Values from experiment

LuB12 by measurement -> density 4.866 g/cm³
Pd by measurement -> density 11.95 g/cm³
Si3N4 (β, calculated from lattice constants) by measurement -> density 3.187 g/cm³
SrMoO3 (perovskite, from unit-cell volume) by measurement -> density 6.12 g/cm³
Tl2Sn2S5 (C2/c, X-ray density) by measurement -> density 5.73 g/cm³
Bi4Ge3O12 (scintillator crystal) by measurement -> density 7.13 g/cm³
NaCaPO4 (Pmn21, buchwaldite, calculated from X-ray cell) by measurement -> density 3.21 g/cm³
NH4Br (solid, cubic, 255 K) by measurement -> density 2.4445 g/cm³
Ca3SiO5 (hatrurite, 298 K) by measurement -> density 3.139 g/cm³
P (white, cubic) by measurement -> density 1.823 g/cm³
Ag2.79Ba6Sn4.30S16 (cubic) by measurement -> density 4.433 g/cm³
Mg2Al4Si5O18 (cordierite) by measurement -> density 2.58 g/cm³
Ru (hexagonal, 293 K) by measurement -> density 12.2 g/cm³
CuGaS2 (I-42d, gallite, calculated from X-ray cell) by measurement -> density 4.35 g/cm³
IrAsSe (pyrite-type derivative, 298 K) by measurement -> density 10.97 g/cm³
Cr3C2 (Pnma, Cr3C2 type, orthorhombic) by measurement -> density 6.74 g/cm³